Laboratory data

In the laboratory, Ca0.304Gd0.044Cd0.174U0.116Ce0.304Pu0.058PO4 (ceramic, monazite, nominal composition) shows a monoclinic angle β of 104 °.
In the laboratory, Ca7.97Mg9.47Fe0.56P12O48 (powder, stanfieldite) shows a monoclinic angle β of 100 °.